## Hf (hexagonal)
Lab-measured results
superconducting temperature: 0.13 K

## YbBa2Cu3O7
Lab-measured results
superconducting temperature: 87 K

## Ru (P63/mmc, A3)
Lab-measured results
superconducting temperature: 0.49 K

## Nb0.75Zr0.25 (β solid solution, quenched, before annealing)
Lab-measured results
superconducting temperature: 11.2 K

## ThB6 (Pm-3m, CaB6 type)
Lab-measured results
superconducting temperature: 0.74 K

## Fe0.093Co0.194Ni0.113Rh0.271Ir0.329Zr2 (I4/mcm, CuAl2 type)
Lab-measured results
superconducting temperature: 7.8 K

## Y0.2Nd0.2Sm0.2Eu0.2Gd0.2Ba2Cu3O7 (polycrystal, oxygen content 7-δ, nominal composition)
Lab-measured results
superconducting temperature: 93.4 K

## La0.78Ga0.22 (amorphous)
Lab-measured results
superconducting temperature: 3.94 K